In the laboratory, K3Co(CN)6 (for C-N) shows a bond length of 1.14 Å.
In the laboratory, Cu2(PO4)OH (mean over PO4 tetrahedra, for P-O) shows a bond length of 1.545 Å.
In the laboratory, Cs2CuCl4 (Pnma, for Cs-Cl) shows a bond length of 3.42 Å.
In the laboratory, SnS2 (CdX2 type (layered), for Sn-S) shows a bond length of 2.564 Å.